Values from experiment

## Au (specific gravity 60/60 F, 289 K)
Experimental results
density: 19 g/cm³

## Y4S3(Si2O7) (from X-ray cell, 100 K)
Experimental results
density: 4.5 g/cm³

## Na5Nb2Ti(Si2O7)2O2F2(Na3PO4)2 (vuonnemite, calculated from X-ray cell)
Experimental results
density: 3.2 g/cm³

## Si
Experimental results
density: 2.4 g/cm³

## Fe2(SO4)3(H2O)10 (P-1, quenstedtite)
Experimental results
density: 2.1 g/cm³

## Mg3Al2Si3O12 (pyrope, natural mineral, specific gravity)
Experimental results
density: 3.6 g/cm³

## CuO (C2/c, tenorite, X-ray density from cell volume)
Experimental results
density: 6.5 g/cm³

## CuCl2CuB2O4(H2O)4 (P4/n, bandylite)
Experimental results
density: 2.8 g/cm³